Experiment gives RbCl (intrinsic region, for Na) an activation energy of diffusion of 2.06 eV.
Experiments find that Si (for Al) has an activation energy of diffusion of 3.472 eV.
Experiment gives GaAs (F-43m, zincblende, for As) an activation energy of diffusion of 3.2 eV.
Experiment gives Mg (P63/mmc, hcp, interdiffusion, for Al) an activation energy of diffusion of 1.6344 eV.
Experiment gives InAs (for Au, 873 to 1163 K) an activation energy of diffusion of 0.651 eV.
Experiment gives SiO2 (amorphous, fused silica, diffusion of water, for H2O) an activation energy of diffusion of 0.79 eV.
Experiments find that SiC (self-diffusion, for Si) has an activation energy of diffusion of 8.18 eV.
Experiment gives Fe (γ, for C) an activation energy of diffusion of 1.405 eV.
Experiment gives As33S67 (amorphous, film, thermal dissolution of Ag layer, reacted Ag-As-S layer growth, first stage, for Ag, 385.65 to 435.65 K) an activation energy of diffusion of 1.3 eV.
Experiment gives ZrSiO4 (I41/amd, zircon, for Th, in the basal plane, 1673 to 1923 K) an activation energy of diffusion of 8.1596 eV.
Experiments find that Ge (substitutional, for Ag, 1073 to 1173 K) has an activation energy of diffusion of 2.23 eV.
Experiments find that GaP (for Mg, 973 to 1323 K) has an activation energy of diffusion of 1.4 eV.
Experiment gives Si (for As, 1223 to 1623 K) an activation energy of diffusion of 4.2 eV.
Experiments find that Cu (fcc, for H, 720 to 1200 K) has an activation energy of diffusion of 0.403 eV.
Experiment gives MoSi2 (for Si) an activation energy of diffusion of 2.4 eV.
Experiment gives Al (for Zn) an activation energy of diffusion of 1.34 eV.
Experiment gives Cu (for D, 673 to 923 K) an activation energy of diffusion of 0.392 eV.
Experiments find that Ag (tracer, for Sn) has an activation energy of diffusion of 1.7042 eV.
Experiments find that NiO (dilute solute diffusion, for Ca) has an activation energy of diffusion of 3.4 eV.
Experiment gives CdTe (condition labelled I, undefined, for Cd, 923 to 1173 K) an activation energy of diffusion of 2.67 eV.
Experiment gives Li (6Li tracer in Li of natural isotopic composition, for Li, 333 to 443 K) an activation energy of diffusion of 0.54726 eV.
Experiments find that PbSe (in vacuum, for Se, 923 to 1073 K) has an activation energy of diffusion of 1.2 eV.
Experiments find that KCl (vacancy-pair contribution only, for Cl) has an activation energy of diffusion of 2.49 eV.
Experiment gives Si (amorphous, film, a-Si:H, 4.4 at.% H, p-type, 1e-2 B2H6/SiH4 in gas, grown in He-diluted silane, for H) an activation energy of diffusion of 1.29 eV.
Experiments find that VH0.3 (powder, α, for H) has an activation energy of diffusion of 0.11 eV.
Experiment gives Si (intrinsic, tracer self-diffusion, for Si, 1103 to 1473 K) an activation energy of diffusion of 4.4 eV.